Laboratory data

Researchers measured AlP (F-43m, zincblende, 300 K) and found that its unit cell is a = 5.47 Å.
When MnO (Fm-3m, NaCl type, chemical cell, below Neel temperature, 80 K) is measured, the unit cell is a = 4.43 Å.
Researchers measured KMnF3 (monoclinic, distorted perovskite, pseudocubic perovskite cell, 78 K) and found that its unit cell is a = 4.16 Å.
When Ti5Si3 (P63/mcm, D8_8) is measured, the unit cell is a = 7.49 Å, c = 5.17 Å.
When Cu2NiSn3S8 (cubic) is measured, the unit cell is a = 10.28 Å.
Researchers measured Ti3O5 (β (monoclinic), 298 K) and found that its unit cell is b = 3.78 Å.
Researchers measured Tc2Al3 (trigonal) and found that its unit cell is a = 4.16 Å, c = 5.13 Å.
Researchers measured AlPO4 (quartz type) and found that its unit cell is a = 4.97 Å.
When In3AsSe3 (cubic) is measured, the unit cell is a = 5.83 Å.
Researchers measured MnCO3 (R-3c, rhodochrosite, synthetic) and found that its unit cell is a = 4.78 Å, c = 15.66 Å.
Researchers measured CaTiO3 (orthorhombic perovskite type) and found that its unit cell is a = 5.38 Å, b = 7.64 Å, c = 5.44 Å.
Researchers measured Au4Zn (film, α3-AuZn, orthorhombic) and found that its unit cell is a = 4.03 Å, b = 4.03 Å, c = 4.06 Å.
Researchers measured MoCl4 (α) and found that its unit cell is a = 12.3 Å, b = 6.4 Å, c = 8.4 Å.
When Y0.5Eu0.5Ba2Cu3O6.6 (powder, 293 K) is measured, the unit cell is a = 3.86 Å, b = 3.89 Å, c = 11.73 Å.
Researchers measured YSi (CaSi type) and found that its unit cell is a = 4.25 Å, b = 10.53 Å, c = 3.83 Å.
Researchers measured LuFe4B (P6/mmm, CeCo4B type, 298 K) and found that its unit cell is a = 4.99 Å.
When Cr2O3 (R-3c, corundum, 298 K) is measured, the unit cell is a = 4.96 Å.
Researchers measured Mg2Al3 (R3m, β', hexagonal setting) and found that its unit cell is a = 19.97 Å, c = 48.91 Å.
Researchers measured TaC0.80 (γ) and found that its unit cell is a = 4.44 Å.
When SnSe (orthorhombic distorted rock salt, 300 K) is measured, the unit cell is a = 11.57 Å, b = 4.19 Å, c = 4.46 Å.
When CrCl3 (D0_4) is measured, the unit cell is c = 17.3 Å.
Researchers measured CdTe (300 K) and found that its unit cell is a = 6.48 Å.
When Li0.9Sc0.9Zr0.1O2 (I41/amd, tetragonal) is measured, the unit cell is a = 4.18 Å, c = 9.42 Å.
When USnPt (F-43m, MgAgAs type) is measured, the unit cell is a = 6.62 Å.